Experimental results

When CaO (O2 pressure below 1e-6 mbar, Hall, 700 K) is measured, the electron mobility is 8 cm²/(V s).
When GaSb (F-43m, zinc blende, 300 K) is measured, the electron mobility is 6000 cm²/(V s).
When In2O3 (1.3e+19 carriers per cm³, n-type, Hall, 298 K) is measured, the electron mobility is 66 cm²/(V s).
When In2O3 (film, 4.9e+20 carriers per cm³, oxygen-deficient, deposited at 150 °C on PET, 154 nm thick, Hall) is measured, the electron mobility is 34 cm²/(V s).
When ZnO (film, 1.1e+18 carriers per cm³, n-type, annealed at 900 C in oxygen, in the basal plane, Hall, 300 K) is measured, the electron mobility is 67.5 cm²/(V s).
When Ge (doping 1e15 cm-3, 300 K) is measured, the electron mobility is 3900 cm²/(V s).
Researchers measured B0.0175Ga0.9825N (MOCVD grown) and found that its electron mobility is 290 cm²/(V s).
Researchers measured Si (film, 8e+16 carriers per cm³, n-type, as-deposited sputter epitaxial film on Si(100), Hall) and found that its electron mobility is 562 cm²/(V s).
When ZnO (film, n-type) is measured, the electron mobility is 104 cm²/(V s).
When SiC (P63mc, 4H, lightly doped epilayer, along c, Hall, 298 K) is measured, the electron mobility is 1210 cm²/(V s).
When SnS2 (n-type, chlorine vapor transport, as grown, 298 K) is measured, the electron mobility is 21 cm²/(V s).
Researchers measured SiC (P63mc, 6H, low-field, n-type, doping 1e17 cm-3) and found that its electron mobility is 340 cm²/(V s).
When InP (1e+16 carriers per cm³, n-type, undoped solution-grown platelets, highest value, 300 K) is measured, the electron mobility is 4450 cm²/(V s).
Researchers measured CdS (film, vacuum evaporated, substrate at 150 °C, Hall, 300 K) and found that its electron mobility is 34.5 cm²/(V s).
Researchers measured AlAs (300 K) and found that its electron mobility is 400 cm²/(V s).
Researchers measured In2O3 (film, 4.9e+19 carriers per cm³, Sn and Zr co-doped, sputtered at 50 W, defective film) and found that its electron mobility is 12.19 cm²/(V s).
Researchers measured Mg (Hall mobility, conductivity times Hall coefficient, Hall) and found that its electron mobility is 22 cm²/(V s).
When Ga0.40In0.60P0.15As0.85 (F-43m, zincblende, donor concentration 1e16 cm-3, 300 K) is measured, the electron mobility is 7700 cm²/(V s).
Researchers measured In2O3 (maximum, melt-grown bulk, Hall, 130 K) and found that its electron mobility is 320 cm²/(V s).
When SiC (P63mc, 4H, approximate, along c) is measured, the electron mobility is 1050 cm²/(V s).
When GaAs (2.4e+17 carriers per cm³, n-type, Bridgman-grown, mainly silicon contaminated, 78 K) is measured, the electron mobility is 3700 cm²/(V s).
When Si (impurity-free, nondegenerate, Hall, 300 K) is measured, the electron mobility is 1300 cm²/(V s).
When Si (pure, intrinsic, 300 K) is measured, the electron mobility is 1350 cm²/(V s).
Researchers measured GaSb (6.8e+18 carriers per cm³, Te-doped, n-type, Hall, 77 K) and found that its electron mobility is 6281 cm²/(V s).
When InP (drift, 300 K) is measured, the electron mobility is 4600 cm²/(V s).
When Al (high-purity metal) is measured, the electron mobility is 13 cm²/(V s).
Researchers measured ScN (film, 9e+19 carriers per cm³, n-type, single-crystalline layer, Hall) and found that its electron mobility is 158 cm²/(V s).
Researchers measured In2O3 (film, 3.2e+21 carriers per cm³, F-doped, ion plated, Hall) and found that its electron mobility is 11 cm²/(V s).
Researchers measured Te (293 K) and found that its electron mobility is 2200 cm²/(V s).
When Bi2Se3 (film, 7.4e+19 carriers per cm³, n-type, layered hexagonal platelet PLD film, 298 K) is measured, the electron mobility is 81.4 cm²/(V s).
When TiO2 (P42/mnm, rutile) is measured, the electron mobility is 1 cm²/(V s).
When SnO2 (film, 9.8e+20 carriers per cm³, spray pyrolysis transparent conducting film, fine-grained, heavily doped) is measured, the electron mobility is 10.9 cm²/(V s).